Laboratory data

composition & method & density [g/cm³] \\
\hline
HgI2 (specific gravity) & experiment & 6.257 \\
Nb3B2 (P4/mbm, D5a, tetragonal) & experiment & 8 \\
KBr (cubic, 298 K) & experiment & 2.74 \\
KAlSi3O8 (orthoclase, specific gravity of natural mineral) & experiment & 2.57 \\
Nd4O4Se3 (X-ray density) & experiment & 6.86 \\
Sr3Ga2As4 (calculated from X-ray cell, 200 K) & experiment & 4.847 \\
W5Si3 (tetragonal) & experiment & 14.523 \\
Mo & experiment & 10 \\
Bi0.95Nd0.05FeO3 (ceramic, X-ray density, nominal composition, minor impurity phases present) & experiment & 8.33 \\
Li3Bi (cubic) & experiment & 5.03 \\
Ag (extrapolated to 0 K, 0 K) & experiment & 10.635 \\
I2 (initial density of shock-wave samples) & experiment & 4.902 \\